Measurements on TmNi4Au (F-43m, MgSnCu4 type) yield a unit cell of a = 6.982 Å.
Measurements on Lu0.6Ca0.4Ba1.6Sr0.4Cu3O6.03 (polycrystal, tetragonal RE-123 structure) yield a unit cell of a = 3.837 Å, c = 11.712 Å.
By experiment, one obtains for HfP2O7 (Pa-3, K6_1 type) a unit cell of a = 8.2 Å.
By experiment, one obtains for Na2Al2Si3O10(H2O)2 (natrolite, 298 K) a unit cell of a = 18.43 Å, b = 18.71 Å.
Measurements on Nd (Im-3m, bcc, high-temperature phase) yield a unit cell of a = 4.13 Å.
By experiment, one obtains for Cs2Pt(CN)4(FHF)0.23 (body-centered tetragonal) a unit cell of a = 13.051 Å, b = 13.049 Å, c = 5.744 Å.
By experiment, one obtains for N2 (solid, 39 K) a unit cell of a = 4.04 Å, c = 6.6 Å.
Measurements on Ce0.8Gd0.2O1.9 (Fm-3m, ceramic, fluorite) yield a unit cell of a = 5.429 Å.
Measurements on BaCe(CO3)2F (R-3m, huanghoite) yield a unit cell of a = 5.072 Å, c = 38.46 Å.
Measurements on RbNCO (I4/mcm, tetragonal, 298 K) yield a unit cell of a = 6.35 Å, c = 7.38 Å.
Measurements on Ba0.96Pb0.04(UO2)2V2O8(H2O)5 (francevillite, Pcan setting) yield a unit cell of a = 10.419 Å, b = 8.51 Å, c = 16.763 Å.
Measurements on Fe0.56Se0.44 (P4/nmm, PbO type (B10)) yield a unit cell of a = 3.77 Å, c = 5.52 Å.
By experiment, one obtains for SiO2 (OS tridymite, incommensurate phase, listed with 150-190 C) a unit cell of b = 5.02 Å, c = 8.18 Å.
Measurements on Co(NH3)6(BF4)3 yield a unit cell of a = 11.23 Å.
Measurements on SiO2 (low quartz (α quartz)) yield a unit cell of a = 4.913 Å, c = 5.405 Å.
Measurements on MnS2 (Pa-3, hauerite) yield a unit cell of a = 6.107 Å.
Measurements on CaSO4(H2O)0.5 (α-hemihydrate) yield a unit cell of a = 12.027 Å, b = 6.931 Å, c = 12.692 Å.
Measurements on Bi0.6Sr0.4MnO3 (ceramic, tetragonal perovskite-type) yield a unit cell of a = 3.913 Å, c = 3.809 Å.
By experiment, one obtains for LiRhMnO4 (spinel) a unit cell of a = 8.3 Å.
Measurements on Sn24P19.3Cl0.25I7.75 (clathrate-I) yield a unit cell of a = 10.948 Å.
Measurements on CdSb (orthorhombic) yield a unit cell of a = 6.47 Å, b = 8.248 Å, c = 8.531 Å.
By experiment, one obtains for BaPt4Ge12 (Im-3, skutterudite) a unit cell of a = 8.693 Å.
By experiment, one obtains for Ca2BAsO4(OH)4 (cahnite) a unit cell of c = 6.19 Å.
By experiment, one obtains for UBe13 (powder, annealed 5 days at 950 C, 298 K) a unit cell of a = 10.253 Å.